Measured properties

| compound | ordered moment [μB], experimental |
|---|---|
| NiO (form factor extrapolated to Q = 0, for Ni) | 1.81 |
| USb0.8Te0.2 (for U) | 2.64 |
| UOSe (P4/nmm, for U) | 2.21 |
| UPd2Ge2 (I4/mmm, ThCr2Si2 type, for U) | 2 |
| FeI2 (P-3m1, CdI2 type, for Fe) | 3.7 |
| Mn4N (ε, Mn II site, for Mn, 77 K) | 0.9 |
| UNi2Al3 (incommensurate modulated order, for U) | 0.24 |
| Mn3NiN (cubic, for Mn) | 0.98 |
| Mn2Sb0.7As0.3 (powder, tetragonal, Mn(I) site, antiferromagnetic state, for Mn, 298 K) | 2.3 |
| Cr (bcc, peak amplitude of incommensurate spin-density wave, for Cr, 4.2 K) | 0.62 |
| RbFeF3 (perovskite, for Fe) | 4.3 |
| HoBa2Cu3O6.77 (for Ho, along a) | 1.7 |
| CeAg2Ge2 (for Ce) | 1.5 |
| DyFeAl (P63/mmc, MgZn2 type, for Dy, in the basal plane) | 7.6 |
| Mn3GaC (Pm-3m, cubic, for Mn, 4.2 K) | 1.8 |
| U(Pt0.95Pd0.05)3 (for U) | 0.6 |
| Mn (α, site IV2, noncollinear antiferromagnetic state, Freeman-Watson form factor, for Mn) | 0.36 |
| Rb2FeF5 (Pnma, extrapolated to low temperature, non-collinear, for Fe) | 3.4 |
| UN (for U, 12 K) | 0.75 |
| UPt3 (approximate saturation moment, for U) | 0.02 |
| AgF2 (Pbca, orthorhombic, for Ag, 4.2 K) | 0.66 |
| CeOs2Al10 (YbFe2Al10 type, approximate value, for Ce, along c) | 0.3 |
| MnPt3 (Pm-3m, Cu3Au type, for Pt) | 0.17 |
| Mn3B4 (Immm, powder, Mn at 2(c) site, for Mn) | 2.92 |
| Fe3Al (bcc, CsCl superlattice, Fe II site, for Fe) | 2.14 |
| TlMnF3 (Pm-3m, cubic perovskite, for Mn, 4.2 K) | 4.9 |
| Ba2YCu3O6 (plane Cu sites, approximate, for Cu) | 0.66 |
| Y2Fe14BH3.6 (P42/mnm, 16k1 site, for Fe, 10 K) | 2.6 |
| Nd2Co7B3 (P6/mmm, 2e site, for Nd, 2 K) | 1.6 |
| HoCoSn (for Ho, 4.2 K) | 5.1 |
| Tb0.75Y0.25Co3B2 (for Tb, 10 K) | 3 |
| Mn4N (face-centre site, antiparallel to corner moment, for Mn) | 0.9 |